Cu3AsS3 possesses a band gap of 1.0 eV. Na3Cu4S4 is a metal (E_g = 0 eV). NbS2Cl2 is a semiconductor whose band gap is 1.89 eV. Nd4InSbS9 has a band gap of around 2.12 eV.